Laboratory data

compound	static permittivity (experimental)
BaTiO3 (ceramic, poled)	1200
Ba0.85Ca0.15Zr0.1Ti0.9O3 (film, tetragonal, at 1 kHz, maximum near zero bias, epitaxial film on SrTiO3, along [110], 298 K)	546
Pb(Zr0.52Ti0.48)O3 (ceramic, perovskite, poled, constant stress, perpendicular to poling axis, 298 K)	1180
CaTiO3 (perovskite, at 50 Hz)	170
BaSnO3 (ceramic, at 1 MHz, 293 K)	20
Zr0.15Sn0.3Ti0.55O2 (amorphous, film, oxygen-deficient, O2-delta)	62.5
Mg2Al4Si5O18 (ceramic, cordierite, microwave radome material)	4.75
LiTaO3 (at 1 MHz, 300 K)	43